{"formula": "Sr(Sc0.5Re0.5)O3 (perovskite, (NH4)3FeF6 type)", "source": "lab-measured", "unit cell": "a = 8.02 Å"}
{"formula": "FeB (FeB type)", "source": "lab-measured", "unit cell": "a = 5.5 Å, b = 2.95 Å, c = 4.05 Å"}
{"formula": "FeOOH (akaganeite)", "source": "lab-measured", "unit cell": "a = 10.48 Å, c = 3.06 Å"}
{"formula": "PbNb2O6 (orthorhombic ferroelectric, 298 K)", "source": "lab-measured", "unit cell": "a = 17.51 Å, b = 17.81 Å"}